{"formula": "Gd0.19Cu0.81 (amorphous, film, approximate, M vs T at 10 kOe)", "source": "experimental", "Curie temperature [K]": 40}
{"formula": "EuPt2", "source": "experimental", "Curie temperature [K]": 105}
{"formula": "HoCo3B2", "source": "experimental", "Curie temperature [K]": 12}
{"formula": "Sr2FeMoO6 (double perovskite, approximate, slightly oxygen-deficient (6-delta))", "source": "experimental", "Curie temperature [K]": 420}
{"formula": "Ba3Co2Fe24O41 (Z-type hexaferrite)", "source": "experimental", "Curie temperature [K]": 683}
{"formula": "SrFe3Cr9O19", "source": "experimental", "Curie temperature [K]": 220}
{"formula": "Cu2MnAl (Heusler, approximate)", "source": "experimental", "Curie temperature [K]": 600}
{"formula": "Tb0.803Pr0.197 (P63/mmc, hcp)", "source": "experimental", "Curie temperature [K]": 164}
{"formula": "NdCo2B2", "source": "experimental", "Curie temperature [K]": 32}
{"formula": "BiCu3Cr4O12 (A-site-ordered perovskite, approximate; ferrimagnetic, with monoclinic structural distortion)", "source": "experimental", "Curie temperature [K]": 190}
{"formula": "Tb (P63/mmc, hcp)", "source": "experimental", "Curie temperature [K]": 220}
{"formula": "Ni50Mn35.5In14.5 (Fm-3m, polycrystal, L2_1 austenite, ribbon annealed 10 min at 1098 K)", "source": "experimental", "Curie temperature [K]": 302}
{"formula": "Li0.35Mn0.35Zn0.20Fe2.10O4 (ceramic)", "source": "experimental", "Curie temperature [K]": 708}
{"formula": "Co2TiAl (Fm-3m, polycrystal, L21 Heusler)", "source": "experimental", "Curie temperature [K]": 126}
{"formula": "Fe83B16.5Si0.5 (amorphous)", "source": "experimental", "Curie temperature [K]": 613}
{"formula": "PrPt2 (Fd-3m, powder, MgCu2 type)", "source": "experimental", "Curie temperature [K]": 7.8}
{"formula": "Fe0.5Ni0.5", "source": "experimental", "Curie temperature [K]": 803}
{"formula": "ErRh4B4 (onset of ferromagnetic order, suppresses superconductivity)", "source": "experimental", "Curie temperature [K]": 0.9}
{"formula": "CoFeNiPd (Fm-3m, polycrystal, fcc)", "source": "experimental", "Curie temperature [K]": 955}
{"formula": "Ho (ferromagnetic (conical) to helical antiferromagnetic transition)", "source": "experimental", "Curie temperature [K]": 20}
{"formula": "UAsS (P4/nmm, PbFCl type)", "source": "experimental", "Curie temperature [K]": 128}
{"formula": "DyAl2", "source": "experimental", "Curie temperature [K]": 62}
{"formula": "Ni2MnSb (Heusler)", "source": "experimental", "Curie temperature [K]": 360}
{"formula": "Y2.9Ce0.1Fe5O12 (Ia-3d, powder, garnet, ferrimagnetic Néel temperature)", "source": "experimental", "Curie temperature [K]": 585}